Values from experiment

compound	refractive index (measured)
GaAs (at 1020 nm, cubic, -43m)	3.5
Al0.804Ga0.196As (at 619.9 nm, pseudo-optical function, no surface overlayer correction)	3.277
Al(OH)3 (at 589 nm, doyleite, least principal value)	1.545
C (Fd-3m, at 10600 nm, diamond, CVD)	2.38
Nd0.05Y0.95Al3(BO3)4 (at 1318 nm, along c)	1.693
Ag (film, at 2500 nm, indicative, varies with preparation)	0.833
Si3N4 (amorphous, film, LPCVD at 700-800 C, contains 4-8 at% H)	2.01
ZrSiO4 (amorphous, at 589 nm, metamict zircon, metamict, radiation-damaged natural mineral)	1.78